By experiment, one obtains for Cs2MnBr4 (congruent) a melting point of 518 °C.
Measurements on ThTe (Pm-3m, CsCl type, under 1 to 3 atm flowing inert gas) yield a melting point of 1680 °C.
By experiment, one obtains for Li2ZnSnSe4 (monoclinic) a melting point of 736 °C.
By experiment, one obtains for Ag2GeS3 (congruent) a melting point of 649 °C.